Measured properties

[experimental] Si (doped with 2e19 cm-3 B, for Mn, 973 K): solid solubility = 1.6e+13 per cm³
[experimental] Si (maximum, for S, 1598 K): solid solubility = 3e+16 per cm³